{"formula": "Mo (Im-3m, (111) face, bcc, Meyer hardness, 1.08 HV)", "source": "lab-measured", "Vickers hardness [GPa]": 1.998}
{"formula": "Al2O3 (R-3c, ceramic, α, purity >99.7 wt%, 500 g load, 298 K)", "source": "lab-measured", "Vickers hardness [GPa]": 16.3}
{"formula": "SiO2 (amorphous, fused silica)", "source": "lab-measured", "Vickers hardness [GPa]": 5.292}
{"formula": "Al6Si2O13 (ceramic, mullite, grain-growth annealed (M-80), load 9.80 N)", "source": "lab-measured", "Vickers hardness [GPa]": 10.4}
{"formula": "Si ((111) face, Meyer hardness, 1.08 HV)", "source": "lab-measured", "Vickers hardness [GPa]": 11.34}
{"formula": "Al2O3 (R-3c, sapphire)", "source": "lab-measured", "Vickers hardness [GPa]": 22}
{"formula": "Si ((111) face, Meyer hardness, 1.08 HV, load about 2 N)", "source": "lab-measured", "Vickers hardness [GPa]": 11.34}
{"formula": "SiC (ceramic, HIP-sintered with 0.5 mass% B4C)", "source": "lab-measured", "Vickers hardness [GPa]": 29.8}
{"formula": "Cr3C2 (50 g load)", "source": "lab-measured", "Vickers hardness [GPa]": 14}
{"formula": "Al2O3 (R-3c, corundum)", "source": "lab-measured", "Vickers hardness [GPa]": 21}
{"formula": "Zn0.02Cd0.98Te (25 g load)", "source": "lab-measured", "Vickers hardness [GPa]": 0.5}
{"formula": "NaCl (mean of three loads, largest crystal face)", "source": "lab-measured", "Vickers hardness [GPa]": 0.183}